Experimental results

## KAlSi3O8 (microcline (amazonite))
Experimental results
density: 2.56 g/cm³

## KZr2(PO4)3 (R-3c, kosnarite, measured specific gravity)
Experimental results
density: 3.194 g/cm³

## Na2SO3(H2O)7 (monoclinic, listed as specific gravity)
Experimental results
density: 1.561 g/cm³

## ZnCr2Se4 (Fd-3m, spinel)
Experimental results
density: 5.55 g/cm³

## S (orthorhombic, 293 K)
Experimental results
density: 2.07 g/cm³

## Si3O6(H2O) (silhydrite)
Experimental results
density: 2.14 g/cm³

## Cr3C2 (288 to 298 K)
Experimental results
density: 6.68 g/cm³

## Zr6B311 (theoretical density)
Experimental results
density: 2.6 g/cm³

## Al2Si2O5(OH)4 (kaolinite, from specific gravity)
Experimental results
density: 2.63 g/cm³

## Cs3Sb (X-ray density)
Experimental results
density: 4.54 g/cm³

## LiYF4 (I41/a)
Experimental results
density: 3.968 g/cm³

## CuNd3SnS7 (hexagonal, calculated from X-ray cell)
Experimental results
density: 5.267 g/cm³

## Os (hcp, 293 K)
Experimental results
density: 22.6 g/cm³

## CS2 (157.5 K)
Experimental results
density: 1.5539 g/cm³

## Li2O (cubic)
Experimental results
density: 2.01 g/cm³

## Pb4FeSb6S14 (P21/c, jamesonite)
Experimental results
density: 5.63 g/cm³

## La (HCP)
Experimental results
density: 6.146 g/cm³

## Pb0.924La0.076Zr0.7Ti0.3O3 (ceramic)
Experimental results
density: 7.8 g/cm³

## Pb (cubic close-packed)
Experimental results
density: 11.3 g/cm³

## SiO2 (β-tridymite (intermediate, hexagonal), 390 K)
Experimental results
density: 2.24 g/cm³

## NaBeSi3O7(OH) (C2/c, eudidymite, calculated from X-ray cell)
Experimental results
density: 2.577 g/cm³

## Na3PO4(H2O)12 (printed as relative density, 293 K)
Experimental results
density: 1.62 g/cm³

## AlN (wurtzite, 300 K)
Experimental results
density: 3.26 g/cm³

## FeBr2
Experimental results
density: 4.6 g/cm³